Values from experiment

- MgSiO3 (enstatite (orthorhombic pyroxene), 298 K): elastic constant C23 (experimental) 53 GPa
- KB5O8(H2O)4 (orthorhombic, 293 K): elastic constant C23 (experimental) 23 GPa
- Mg1.8Fe0.2SiO4 (olivine, 300 K): elastic constant C23 (experimental) 75 GPa
- BaMgF4 (293 K): elastic constant C23 (experimental) 36 GPa
- Fe2SiO4 (550 K): elastic constant C23 (experimental) 96 GPa
- MgSiO3 (perovskite, 295 K): elastic constant C23 (experimental) 139 GPa